LaPb₃ is a metal, with no band gap.

The valence and conduction bands of lead hexaferrite are separated by 2.3 eV.